Values from experiment

CrO3 (orthorhombic) | experimental | density 2.81 g/cm³
CeSCl (Pbca, powder, orthorhombic, α-CeSI type, X-ray density) | experimental | density 4.33 g/cm³
Al2O3 (sapphire) | experimental | density 3.9 g/cm³
As2S3 (P21/c, orpiment, calculated from X-ray cell) | experimental | density 3.48 g/cm³